As measured, WSi2 (100 g load) is found to have a microindentation hardness of 1890 kgf/mm².

As measured, V2C (hexagonal close-packed L'3, 50-200 g load) is found to have a microindentation hardness of 2140 kgf/mm².